compound, source, density [g/cm³]
Bi12SiO20 (sillenite), experimental, 9.2
"NaCu2(SO4)2(OH)(H2O) (natrochalcite, measured specific gravity)", experimental, 3.49
"Ag3Sb (Pmm2, dyscrasite)", experimental, 9.74
"Li2GeO3 (Cmc21, orthorhombic)", experimental, 3.53